Researchers measured Ti3SiC2 (MAX 312) and found that its bulk modulus is 206 GPa. Researchers measured Sn19.3Cu4.7P22I8 (clathrate, 298 K) and found that its bulk modulus is 57 GPa. When Pt (cubic, 298 K) is measured, the bulk modulus is 282.7 GPa. Researchers measured N2 (solid) and found that its bulk modulus is 1.9 GPa. Researchers measured MgSiO3 (perovskite) and found that its bulk modulus is 260 GPa. Researchers measured Be (P63/mmc, polycrystal, hcp) and found that its bulk modulus is 125.6 GPa. When SiO2 (amorphous) is measured, the bulk modulus is 36.1 GPa. When Zr is measured, the bulk modulus is 89 GPa. When NaCl (derived from measured single-crystal elastic constants) is measured, the bulk modulus is 25.7 GPa. When ZnSiO3 (R-3, ilmenite) is measured, the bulk modulus is 216 GPa. Researchers measured Y2O3 (Ia-3, cubic) and found that its bulk modulus is 145 GPa. Researchers measured Al2O3 and found that its bulk modulus is 239 GPa. When Fe3C (cementite, ferromagnetic state, equation of state fit, 300 K) is measured, the bulk modulus is 175.4 GPa. When AlSb (300 K) is measured, the bulk modulus is 59.3 GPa. When Mg2SiO4 (olivine, 300 K) is measured, the bulk modulus is 127 GPa. When H2O (ice) is measured, the bulk modulus is 8.5 GPa.